Laboratory data

Sb4O6 (I, orthorhombic, 298 K) by measurement -> heat capacity 48.46 cal/(mol K)
NaBr (273 to 293 K) by measurement -> heat capacity 12.12 cal/(mol K)
SrO (298 K) by measurement -> heat capacity 10.67 cal/(mol K)
Mo (298.15 K) by measurement -> heat capacity 5.71 cal/(mol K)
BeAl2O4 (mean over range, 273 to 373 K) by measurement -> heat capacity 25.4 cal/(mol K)
Mn (298.15 K) by measurement -> heat capacity 6.28 cal/(mol K)
AlCl3(H2O)6 (298 K) by measurement -> heat capacity 71 cal/(mol K)
SrI2(H2O)6 (275 to 333 K) by measurement -> heat capacity 84.9 cal/(mol K)
As2S3 (293 to 373 K) by measurement -> heat capacity 25.8 cal/(mol K)
Te (hexagonal) by measurement -> heat capacity 6.14 cal/(mol K)
KIO3 (298 K) by measurement -> heat capacity 25.42 cal/(mol K)
AlF3 (constant value given for the range, 288 to 326 K) by measurement -> heat capacity 19.3 cal/(mol K)
VC0.887 (298.15 K) by measurement -> heat capacity 7.72 cal/(mol K)
Cs2CO3 (298 K) by measurement -> heat capacity 29.583 cal/(mol K)
UO3 (β, orthorhombic, 298 K) by measurement -> heat capacity 19.44 cal/(mol K)
Ca2SiO4 (γ, 298 K) by measurement -> heat capacity 30.27 cal/(mol K)
Tb by measurement -> heat capacity 6.81 cal/(mol K)
USi3 (298 K) by measurement -> heat capacity 24 cal/(mol K)
MnTe (298 K) by measurement -> heat capacity 17.4 cal/(mol K)
Tm (293 K) by measurement -> heat capacity 6.4 cal/(mol K)
Sr(NO3)2 (290 to 320 K) by measurement -> heat capacity 38.3 cal/(mol K)
BeSO4 (mean over range, 273 to 373 K) by measurement -> heat capacity 20.8 cal/(mol K)
Tl (P63/mmc, hcp) by measurement -> heat capacity 6.29 cal/(mol K)
NaAlSi3O8 (albite, 298 K) by measurement -> heat capacity 49 cal/(mol K)